Ni49.4Mn26.2Ga20.7Cu3.7 (polycrystal, 7M martensite, fibre after ordering anneal, as-spun composition, 298 K) by measurement -> monoclinic angle β 94 °
Al2Si2O5(OH)4 (nacrite, monoclinic) by measurement -> monoclinic angle β 114 °
(NH4)6P6O18(NH4I)(H2O) by measurement -> monoclinic angle β 92 °
SmOOH (monoclinic) by measurement -> monoclinic angle β 109 °